Fe0.9355Sn0.0645 (bcc) by measurement -> Curie temperature 764.2 °C
Ba2Mg2Fe12O22 (Y-type hexagonal ferrite) by measurement -> Curie temperature 280 °C
Ba2FeMoO6 (ordered perovskite) by measurement -> Curie temperature 64 °C
Fe7S8 (monoclinic pyrrhotite, approximate) by measurement -> Curie temperature 325 °C
Fe6Co94 by measurement -> Curie temperature 1050 °C
Mn2Sn by measurement -> Curie temperature 0 °C
Mg0.9Mn0.1Fe1.6O3.4 (nominal oxygen content) by measurement -> Curie temperature 290 °C
Ni (commercially pure nickel, grade Ni200) by measurement -> Curie temperature 360 °C
Fe0.69Pd0.31 (cubic) by measurement -> Curie temperature 340 °C
SrFe12O19 (ceramic, magnetoplumbite) by measurement -> Curie temperature 460 °C
CaFe4O7 (monoclinic) by measurement -> Curie temperature 135 °C
Fe (alpha) by measurement -> Curie temperature 765 °C
Co0.913Ti0.087 (solid solution) by measurement -> Curie temperature 890 °C
Fe0.9Ge0.1 (α solid solution, heat treated at 1000 C) by measurement -> Curie temperature 725 °C
Ho (hcp) by measurement -> Curie temperature -254 °C
Li0.5Fe2.5O4 (inverse spinel) by measurement -> Curie temperature 620 °C